| formula | bulk modulus [GPa], measured |
|---|---|
| Si | 97.9 |
| CsBr (cubic, from single-crystal elastic constants, 160 K) | 17.3 |
| Mg2SiO4 (wadsleyite (β), linear P-V fit, uncertainty 40 GPa) | 166 |
| Nb (Im-3m, bcc, 298 K) | 173 |